Reported measurements

By experiment, one obtains for Bi (semimetal, T-point hole pocket, in the basal plane, 4.2 K) a hole mass of 0.064 m_e.

Measurements on InSb (light holes) yield a hole mass of 0.0152 m_e.

By experiment, one obtains for GaAs (light holes, 300 K) a hole mass of 0.087 m_e.

Measurements on InP (heavy holes, 298 K) yield a hole mass of 0.65 m_e.

Measurements on ZnAs2 (monoclinic) yield a hole mass of 2.45 m_e.

Measurements on GaAs (average density-of-states mass) yield a hole mass of 0.5 m_e.

By experiment, one obtains for PbS (weighted average) a hole mass of 0.25 m_e.

Measurements on GaSb (average weighted mass) yield a hole mass of 0.39 m_e.

Measurements on Mg2Sn yield a hole mass of 1.28 m_e.

Measurements on InP (F-43m, zincblende, along [100], light holes) yield a hole mass of 0.12 m_e.

Measurements on ZnSe (heavy holes, 300 K) yield a hole mass of 0.6 m_e.

By experiment, one obtains for Si (rounded to two digits, heavy holes, 298 K) a hole mass of 0.49 m_e.

Measurements on Si (heavy holes) yield a hole mass of 0.54 m_e.

Measurements on Ge (298 K) yield a hole mass of 0.3 m_e.

Measurements on Ge (band curvature, light holes, 298 K) yield a hole mass of 0.043 m_e.

By experiment, one obtains for Si (average over warped band, heavy holes) a hole mass of 0.5 m_e.

Measurements on ZnS (wurtzite) yield a hole mass of 0.7 m_e.

Measurements on HgTe (Γ8 band, along [100], 4.2 K) yield a hole mass of 0.32 m_e.

By experiment, one obtains for CdSe (P63mc, wurtzite, heavy hole, in the basal plane) a hole mass of 0.42 m_e.

Measurements on InSb (parallel to [110], heavy holes) yield a hole mass of 0.42 m_e.

By experiment, one obtains for GaAs (averaged) a hole mass of 0.5 m_e.

By experiment, one obtains for PbTe (transverse) a hole mass of 0.024 m_e.

By experiment, one obtains for CdSnAs2 (density-of-states, second valence band) a hole mass of 0.027 m_e.

Measurements on GaAs (F-43m, zincblende, conductivity, heavy holes, 77 K) yield a hole mass of 0.45 m_e.